Experimental results

| composition | standard entropy [cal/(mol K)], experimental |
|---|---|
| H4SiO4 (298 K) | 46 |
| BaTiO3 (298 K) | 26 |
| FeSi2.33 (α-lebeanite, 298 K) | 17 |
| HBO2 (orthorhombic, 298 K) | 12 |
| NaNO3 (soda niter, 298 K) | 28 |
| B2O3 (crystalline, not glass, 298 K) | 13 |
| Na5P3O10 (I, 298 K) | 91 |
| Cd3As2 (tetragonal, 298 K) | 50 |
| Li (298 K) | 6.6 |
| Ir2S3 (298 K) | 23 |
| KBr (298 K) | 23 |
| K (Na type, 298 K) | 15 |